Researchers measured Ni3P (I-4, Ni3P type) and found that its unit cell is a = 8.953 Å.
When Fe7S8 (pyrrhotite 4M) is measured, the unit cell is c = 22.88 Å.
Researchers measured CeAsS (monoclinic, monoclinic cell with gamma 135.85 deg) and found that its unit cell is a = 4.047 Å, b = 5.616 Å, c = 17.45 Å.
Researchers measured Th2N3 (P-3m1, La2O3 type) and found that its unit cell is a = 3.875 Å, c = 6.175 Å.
When ZrTe (P63/mmc, NiAs type) is measured, the unit cell is a = 3.962 Å, c = 6.693 Å.
Researchers measured NbSe2 (P63/mmc, 2H) and found that its unit cell is a = 3.446 Å, c = 12.55 Å.
When SiC (66H) is measured, the unit cell is c = 165.88 Å.
Researchers measured PuC0.61 (Fm-3m, NaCl type, quenched from the melt, nominal overall composition) and found that its unit cell is a = 4.95 Å.
When Li8Zn2Ge3 (trigonal R3c) is measured, the unit cell is a = 7.555 Å, c = 24.449 Å.
When S (hexagonal) is measured, the unit cell is a = 10.82 Å, c = 4.28 Å.
Researchers measured NdAu1.5Ga2.5 (P4/nmm, CaBe2Ge2 type) and found that its unit cell is a = 4.303 Å, c = 10.705 Å.
When Na3Mo2P2O11(OH)(H2O)2 is measured, the unit cell is a = 8.128 Å, b = 13.23 Å, c = 11.441 Å.
When Ni6Fe2(OH)16(CO3)(H2O)4 (R-3m, reevesite) is measured, the unit cell is a = 6.164 Å, c = 45.54 Å.
When Rb2CuF4 (tetragonal) is measured, the unit cell is a = 4.24 Å, c = 13.28 Å.
When Ag2In2GeSe6 (monoclinic) is measured, the unit cell is a = 12.692 Å, b = 7.492 Å, c = 12.644 Å.
When Cd(NH4)(PO4)(H2O)6 (powder, struvite type) is measured, the unit cell is a = 13.882 Å, b = 12.249 Å, c = 11.395 Å.
When LaNiSn2 (CeNiSi2 type) is measured, the unit cell is a = 4.513 Å, b = 17.71 Å, c = 4.513 Å.
Researchers measured AmF4 (monoclinic) and found that its unit cell is a = 12.49 Å, b = 10.47 Å, c = 8.2 Å.
When Bi5(AlCl4)3 (R-3c) is measured, the unit cell is a = 11.86 Å, c = 30.1 Å.
When AgI (F-43m, zincblende (B3)) is measured, the unit cell is a = 6.49 Å.
Researchers measured Mg2TiO4 (spinel, ambient conditions) and found that its unit cell is a = 8.44 Å.
When Na2CoP2O7 (tetragonal) is measured, the unit cell is a = 7.706 Å, c = 10.301 Å.
When Tl2Ca2Ba2Cu3O10 (Tl-2223, tetragonal, nominal oxygen content, not determined) is measured, the unit cell is c = 35.9 Å.
When Sr2MnUO6 (powder, perovskite) is measured, the unit cell is a = 5.842 Å, b = 5.889 Å, c = 8.269 Å.